Measurements on Ti50Zr10Nb10Ta30 (polycrystal, bcc, about 5 nm grains, cold rolled 99%, annealed at 873 K) yield a Young's modulus of 42 GPa.
By experiment, one obtains for Mg2Al4Si5O18 (ceramic, cordierite, 98.4% dense, 298 K) a Young's modulus of 134 GPa.
Measurements on LaB6 yield a Young's modulus of 488 GPa.
By experiment, one obtains for SiC (ceramic, alpha, sintered, 1273 K) a Young's modulus of 378 GPa.
By experiment, one obtains for Cu (polycrystal, 99.98% Cu, 478 K) a Young's modulus of 104 GPa.
By experiment, one obtains for SiC (ceramic, direct-sintered, bulk density 3.10 g/cm3) a Young's modulus of 400 GPa.
Measurements on WC (simple hexagonal) yield a Young's modulus of 696 GPa.
By experiment, one obtains for Au (293 K) a Young's modulus of 77 GPa.
Measurements on MgO (crystal with (100) cleavage plane) yield a Young's modulus of 250 GPa.
By experiment, one obtains for Al a Young's modulus of 66 GPa.
By experiment, one obtains for SiC (ceramic, α and β mixture, sintered and post-HIP, Al sintering aid) a Young's modulus of 430 GPa.
Measurements on Si (p-type, along [111], 298 K) yield a Young's modulus of 187 GPa.
Measurements on W (approximate) yield a Young's modulus of 392 GPa.
By experiment, one obtains for AlN (ceramic, typical sintered body) a Young's modulus of 310 GPa.
By experiment, one obtains for SiO2 (amorphous, drawn silica fibre, 298 K) a Young's modulus of 72 GPa.
Measurements on Sc2O3 (Ia-3, cubic) yield a Young's modulus of 200 GPa.